Laboratory data

- RbMnF4(H2O) (canted antiferromagnet, weak ferromagnetism): Néel temperature (measured) 7.3 K